Measured properties

Measurements on Cd(Hg2)2Hg3O4(CrO4)2 (298 K) yield a unit cell of a = 6.19 Å, b = 7.32 Å, c = 8.5 Å.
By experiment, one obtains for Fe2O3 (α, Ni-doped, Ni/Fe ratio 0.05) a unit cell of a = 5.04 Å, c = 13.77 Å.
By experiment, one obtains for BaUO3 (perovskite, pseudo-cubic cell) a unit cell of a = 4.41 Å.
By experiment, one obtains for CdGa3PrS7 (tetragonal) a unit cell of a = 9.37 Å, c = 6.17 Å.
By experiment, one obtains for Cu0.214Zn0.786 (ϵ, hexagonal) a unit cell of a = 2.73 Å, c = 4.29 Å.
Measurements on Mg2Pb (300 K) yield a unit cell of a = 6.84 Å.
By experiment, one obtains for SiC (cubic) a unit cell of a = 4.35 Å.
By experiment, one obtains for MoC (Fm-3m, β, NaCl type) a unit cell of a = 4.27 Å.
Measurements on RhVAs (Co2P type) yield a unit cell of a = 6.14 Å, b = 3.87 Å, c = 7.26 Å.
By experiment, one obtains for Pu (δ' (body-centred tetragonal), 750 K) a unit cell of a = 3.34 Å, c = 4.45 Å.
Measurements on WS1.9 yield a unit cell of a = 3.16 Å, c = 12.3 Å.
Measurements on Cu4Sn (gamma-brass superlattice, 416 atoms per cubic cell) yield a unit cell of a = 17.91 Å.
By experiment, one obtains for Al2SiO5 (kyanite) a unit cell of a = 7.12 Å, b = 7.85 Å, c = 5.56 Å.
By experiment, one obtains for Zr6B311 a unit cell of a = 10.96 Å, c = 24.02 Å.
Measurements on U3Si2 (tetragonal) yield a unit cell of a = 7.32 Å.
Measurements on InFeCuO4 (R-3m, (1,1)-type) yield a unit cell of c = 24.96 Å.